Experiment gives PrNi4B a saturation moment per atom of 0.3 μB.

Experiment gives Pr0.65Sr0.15Ca0.2MnO3 (Pnma, polycrystal, orthorhombic perovskite, in fields up to 4 T, 4 K) a saturation moment per atom of 0.794 μB.

Experiment gives UCoGe a saturation moment per atom of 0.01 μB.

Experiments find that Y3Ni0.50Fe4.00Si0.50O12 (Ia-3d, garnet, extrapolated to infinite field and 0 K, 0 K) has a saturation moment per atom of 0.189 μB.

Experiment gives Mg1.65Fe0.7Ti0.65O4 (spinel, slowly cooled) a saturation moment per atom of 0.057 μB.

Experiments find that DyCo12B6 (R-3m, SrNi12B6 type, 4.2 K) has a saturation moment per atom of 0.311 μB.

Experiments find that UGe2 (low temperature) has a saturation moment per atom of 0.467 μB.

Experiment gives NiFe2O4 (spinel) a saturation moment per atom of 0.314 μB.